Laboratory data

## Zn(NH2)2 (powder, described as amorphous powder)
Measured results
density: 2.13 g/cm³

## TeO2 (orthorhombic, 298 K)
Measured results
density: 5.9 g/cm³

## Zr (hcp)
Measured results
density: 6.511 g/cm³

## W2C (hexagonal, theoretical density)
Measured results
density: 17.2 g/cm³